Measured properties

formula & method & unit cell \\
\hline
Mo2C (P-3m1, Mo2C type, pseudohexagonal) & experiment & a = 3.002 Å, c = 4.729 Å \\